For zinc silicate, the band gap is around 5.4 eV.

Cr5Si3 has a band gap of 0 eV. It is a metal.

How wide is the band gap in cadmium silicon phosphide (CdSiP2)? It's about 2.2 eV.

Cu2MgSiS4 has a band gap of approximately 3.2 eV.